Experimental results

As measured, BeO (ceramic, hcp, 99.8% pure, 293 K) is found to have a thermal conductivity of 210 W/(m K).